| formula | Young's modulus [GPa], lab-measured |
|---|---|
| Mg65Cu25Tb10 (amorphous) | 51.3 |